## KCl (from T^3 region of specific heat, calorimetric, 1.2 to 4.2 K)
Experimental results
Debye temperature: 233 K

## Ag (low-temperature limit, calorimetric)
Experimental results
Debye temperature: 225 K

## Ba24Si100 (type-IX clathrate, calorimetric)
Experimental results
Debye temperature: 515 K

## C (Fd-3m, diamond, from specific heat at very low temperatures, calorimetric)
Experimental results
Debye temperature: 2200 K

## Cu (from about half the Debye temperature up to it, calorimetric)
Experimental results
Debye temperature: 320 K

## Al (Debye fit to heat capacity where Cv is about half the Dulong-Petit value, calorimetric)
Experimental results
Debye temperature: 394 K

## YBa2Cu3O7 (nominal O7-δ, calorimetric)
Experimental results
Debye temperature: 400 K

## Nb0.5Zr0.5 (Im-3m, bcc, calorimetric)
Experimental results
Debye temperature: 238 K

## Ca12Al14O33 (electride C12A7:e-, most free O2- ions replaced by electrons, calorimetric)
Experimental results
Debye temperature: 604 K

## ZnS (from elastic constants extrapolated to 0 K, elastic)
Experimental results
Debye temperature: 336 K

## Al (high-temperature value, T > theta/5, calorimetric)
Experimental results
Debye temperature: 385 K

## SiO2 (amorphous, fused quartz, elastic)
Experimental results
Debye temperature: 496 K